Values from experiment

Tb2ZrSe5 (orthorhombic) was studied experimentally, and its unit cell equals a = 12.02 Å, b = 7.604 Å, c = 8.138 Å.
Ba3AlSb3 (orthorhombic) was studied experimentally, and its unit cell equals a = 21.133 Å, b = 7.194 Å, c = 14.069 Å.
As measured, Pd2Al3 (P-3m1, Ni2Al3 type) is found to have a unit cell of a = 4.216 Å, c = 5.166 Å.
Nd1.85Ce0.15CuO3.93 (tetragonal) was studied experimentally, and its unit cell equals a = 3.95 Å, c = 12.07 Å.
As measured, MnO (Fm-3m, NaCl type) is found to have a unit cell of a = 4.425 Å.
Na2La8(SiO4)6(OH)2 (P63/m, apatite) was studied experimentally, and its unit cell equals a = 9.74 Å, c = 7.17 Å.
As measured, CeS (cubic) is found to have a unit cell of a = 5.79 Å.
As measured, SrAl2O4 (monoclinic, stuffed tridymite) is found to have a unit cell of a = 5.15 Å, b = 8.836 Å, c = 8.442 Å.
NdTaO4 (M (monoclinic)) was studied experimentally, and its unit cell equals a = 5.51 Å, b = 11.23 Å, c = 5.11 Å.
As measured, Sn (Fd-3m, diamond, 298 K) is found to have a unit cell of a = 6.504 Å.
AlAu4 (like A13) was studied experimentally, and its unit cell equals a = 6.92 Å.
Na0.69Ca0.31Al1.31Si2.69O8 (low plagioclase (andesine)) was studied experimentally, and its unit cell equals a = 8.171 Å, b = 12.846 Å, c = 7.129 Å.
SeMnO3 (powder, orthorhombic perovskite, 298 K) was studied experimentally, and its unit cell equals a = 6.093 Å, b = 7.864 Å, c = 5.143 Å.
EuTe (Fm-3m, NaCl type) was studied experimentally, and its unit cell equals a = 6.584 Å.
As measured, Ag2O (Pn-3m, cubic, Cu2O type) is found to have a unit cell of a = 4.727 Å.
As measured, VO2 (monoclinic, 298 K) is found to have a unit cell of a = 5.74 Å, b = 4.52 Å, c = 5.37 Å.
As measured, YRh3 (P63/mmc, CeNi3 type) is found to have a unit cell of c = 17.38 Å.
As measured, La0.7Ca0.15Sr0.15Mn0.9Ga0.1O3 (R-3c, polycrystal, rhombohedral perovskite, 298 K) is found to have a unit cell of a = 5.495 Å.
LiZn0.5Mn1.5O4 (spinel) was studied experimentally, and its unit cell equals a = 8.19 Å.
CoCl2 (R-3m, CdCl2 type) was studied experimentally, and its unit cell equals a = 3.544 Å.
Ac2O3 (hexagonal La2O3 type) was studied experimentally, and its unit cell equals a = 4.07 Å, c = 6.29 Å.
As measured, Ca2PCl (cubic) is found to have a unit cell of a = 5.84 Å.
Bi2O3 (α (bismite), 298 K) was studied experimentally, and its unit cell equals a = 8.166 Å, b = 13.827 Å, c = 5.85 Å.
As measured, CsCN (CsCl structure) is found to have a unit cell of a = 4.25 Å.